composition	refractive index (experimental)
Al2O3 (film)	1.6
Mg3B7O13Cl (at 589 nm, boracite, orthorhombic, middle principal value)	1.667
LaMgAl11O19 (P63/mmc, hexagonal, along c)	1.764
K2Fe(SO4)2(H2O)6 (at 589 nm, least principal value)	1.4775
ZnS (polycrystal, at 5000 nm)	2.2447
(ZrO2)0.85(MnO)0.15 (at 633 nm, cubic)	2.18
Mn3Al2(SiO4)3 (at 589 nm, spessartine, natural gem mineral)	1.81
Ca10(PO4)6(OH)2 (at 589 nm, hydroxyapatite, natural crystal, minor F and Cl, in the basal plane)	1.651
Ag (film, at 1500 nm, indicative, varies with preparation)	0.305
Ti (polycrystal, at 124 nm)	0.89
LiAlSi2O6 (at 589 nm, least principal value)	1.648
BaSO4 (powder, white pigment, average index)	1.64
CaSO4 (at 589 nm, anhydrite, natural fibrous mineral, least principal value)	1.569
Pb5(AsO4)3Cl (at 691 nm, mimetite, along c)	2.106
TiO2 (film, at 640 nm, 280 nm thick, substrate at 100 C)	2.26
Cu (at 4000 nm)	1.87
K2S2O6 (at 589 nm, along c)	1.5153
KGd(WO4)2 (Yb-doped, least principal value)	1.986
AlN (at 413.3 nm)	2.15
Mg3Si4O10(OH)2 (at 589 nm, talc, least principal value)	1.554
ZnSO4(H2O)7 (at 656 nm, greatest principal value)	1.4812
SiC (at 2000 nm, 298 K)	2.57
BiVO4 (Pbcn, at 671 nm, pucherite, middle principal value)	2.5
BaO (over 400-700 nm, 300 K)	1.9
CaAl2Si6O16(H2O)4 (at 589 nm, yugawaralite, type material, optically positive, middle principal value)	1.497
LiInS2 (at 10000 nm, as-grown, least principal value)	2.0319
Ba0.75Sr0.25Nb2O6 (P4bm, at 632.8 nm, along c)	2.2596
ZnO (powder, pigment, single average value)	2
RbTiOPO4 (at 589 nm, least principal value)	1.7943
Co(UO2)2(AsO4)2(H2O)8 (at 589 nm, metakirchheimerite, greatest principal value)	1.644
LiNbO3 (at 4000 nm, grown from stoichiometric melt, Li/Nb = 1.000, along c, 293 K)	2.0553
K2ZrSi2O7 (at 589 nm, least principal value)	1.665